Laboratory data

As (R-3m, at 700 nm, native arsenic, A7 rhombohedral, R1, lower of two polarised values) by measurement -> reflectance 47 %
Ag (at 580 nm, native silver) by measurement -> reflectance 89 %
Se (at 1000 nm, crystalline) by measurement -> reflectance 31 %
Bi4S3 (R-3m, at 400 nm, ikunolite, R2, polished section, natural mineral with some Se) by measurement -> reflectance 49 %
Sb2S3 (at 589 nm, stibnite, middle principal value) by measurement -> reflectance 40 %
Be (at 516.6 nm, 298 K) by measurement -> reflectance 54 %
Ag (film, at 650 nm, chemically deposited) by measurement -> reflectance 96 %
Pb4FeSb6S14 (at 640 nm, jamesonite, along c) by measurement -> reflectance 36 %
MoS2 (at 550 nm, molybdenite, along c) by measurement -> reflectance 22 %
Rh (at 400 nm, polished surface, 293 K) by measurement -> reflectance 82 %
Cr (at 425 nm, commercial crystalline Cr or Cr layers on polished steel, approximate) by measurement -> reflectance 72 %
Ag (film, at 400 nm, freshly evaporated) by measurement -> reflectance 96 %
KFe2S3 (Cmcm, at 400 nm, rasvumite, R1, polished section) by measurement -> reflectance 16 %
Ir (at 579 nm, specular) by measurement -> reflectance 75 %
Fe (at 1500 nm, polished) by measurement -> reflectance 65 %
Cr (film, at 1938 nm) by measurement -> reflectance 69 %
Ge (Fd-3m, at 8700 nm, diamond) by measurement -> reflectance 35 %
Ru (at 1000 nm, electropolished) by measurement -> reflectance 60 %
Zn (at 5000 nm, polished surface) by measurement -> reflectance 97 %
CuS (P63/mmc, at 370 nm, covellite, unpolarised, mean over many grain orientations, natural mineral) by measurement -> reflectance 20 %
Al (at 1500 nm, 25 deg incidence, bright metal surface, 298 K) by measurement -> reflectance 96 %
Al (film, at 10000 nm) by measurement -> reflectance 98 %
Pb14Ag5Sb21S48 (P21/c, at 400 nm, fizélyite, R2, higher of two polarised reflectances) by measurement -> reflectance 48 %
CoAsS (P213, cobaltite, orange light) by measurement -> reflectance 52 %